{"formula": "Co (at 1240 nm)", "source": "lab-measured", "reflectance [%]": 72.2}
{"formula": "Na (at 10000 nm, derived from measured n and k, 298 K)", "source": "lab-measured", "reflectance [%]": 98.7}
{"formula": "CuSe (klockmannite, orange light, polished section, along c)", "source": "lab-measured", "reflectance [%]": 25}
{"formula": "AgPbSbS3 (P21/c, at 640 nm, freieslebenite, R2, higher reflectance of anisotropic section)", "source": "lab-measured", "reflectance [%]": 40}
{"formula": "Ag3SbS3 (at 600 nm, pyrargyrite, mean over grains, unpolarised light)", "source": "lab-measured", "reflectance [%]": 27.4}
{"formula": "Bi (R-3m, visible light)", "source": "lab-measured", "reflectance [%]": 68}
{"formula": "MoS2 (at 546 nm, molybdenite, in the basal plane)", "source": "lab-measured", "reflectance [%]": 40.4}
{"formula": "Cr (at 9000 nm, polished surface)", "source": "lab-measured", "reflectance [%]": 92}
{"formula": "Cu3AsS4 (Pmn21, at 700 nm, enargite, R1, minimum, polarised)", "source": "lab-measured", "reflectance [%]": 28.8}
{"formula": "AgCN (at 52000 nm, residual-ray band)", "source": "lab-measured", "reflectance [%]": 4}
{"formula": "Ag5SbSe3.56S0.44 (P212121, at 580 nm, selenostephanite, R1 of anisotropic section)", "source": "lab-measured", "reflectance [%]": 32.6}
{"formula": "NiAsS (at 400 nm, gersdorffite, natural mineral, polished section)", "source": "lab-measured", "reflectance [%]": 47.4}
{"formula": "Pt (at 650 nm, polished mirror)", "source": "lab-measured", "reflectance [%]": 66.3}
{"formula": "C (at 10600 nm, graphite, listed for 9-11 um band)", "source": "lab-measured", "reflectance [%]": 59}
{"formula": "Fe3O4 (at 546 nm, magnetite)", "source": "lab-measured", "reflectance [%]": 20.8}
{"formula": "PdCuBiS3 (Pnma, at 470 nm, malyshevite, R2 polarisation)", "source": "lab-measured", "reflectance [%]": 28.7}